compound	unit cell (measured)
Cu3P (D0_21)	c = 7.18 Å
Mn3O4 (tetragonal spinel, pseudocubic spinel cell, 298 K)	a = 8.157 Å
Ca5Si6O17(H2O)5 (clinotobermorite)	a = 11.274 Å, b = 7.344 Å, c = 11.468 Å
Ba7.96Ga15.85Ge0.05Sn30.14 (I-43m, 2.2e+19 carriers per cm³, type-VIII clathrate, n-type, 300 K)	a = 11.598 Å
BePd (cP2)	a = 2.82 Å
LiFePO4 (olivine)	c = 4.686 Å
Pb9Sb10S23ClO0.5 (pillaite)	c = 21.91 Å
Sr(Ga0.5Re0.5)O3 (perovskite, (NH4)3FeF6 type)	a = 7.843 Å
Se (α-Se8 (monoclinic), P21/n setting, 293 K)	a = 9.054 Å, b = 9.083 Å, c = 11.601 Å
KBr (grown from aqueous solution at 1 g, aged 4 years, 298 K)	a = 6.599 Å
CuNH4MoS4 (I-4, powder, 298 K)	a = 8 Å, c = 5.409 Å
WO3 (triclinic, phase stable from -40 to 17 C)	a = 7.3 Å, b = 7.52 Å, c = 7.69 Å